| compound | melting point [°C], measured |
|---|---|
| Ge (diamond) | 937 |
| Fe3O4 | 1580 |
| Co(NO3)2(H2O)6 | 56 |
| Ca3MgSi2O8 (merwinite, incongruent) | 1580 |
| BeO (hexagonal) | 2570 |
| Tb (Im-3m, bcc) | 1360 |
| PtAl2 (Fm-3m, CaF2 type) | 1410 |
| AgCl | 460 |
| Fe | 1530 |
| CoI2 (in vacuum) | 515 |
| Mg3Tb (Fm-3m, BiF3 type, incongruent) | 605 |
| PbSb2S4 (hexagonal, incongruent) | 545 |
| MnGeO3 (Pbca, orthopyroxene (enstatite type)) | 1290 |
| O2 (solid) | -219 |
| Tb (β) | 1360 |
| TiC | 2940 |
| MgAl2O4 | 2160 |
| Ba2TiSi2O8 (fresnoite) | 1430 |
| FeTiP (congruent) | 1850 |
| MgF2 | 1250 |
| Fe | 1540 |
| Li3PO4(H2O)12 | 100 |
| K0.5Na0.5OH (solid solution at melting minimum) | 185 |
| Ru (hexagonal) | 2330 |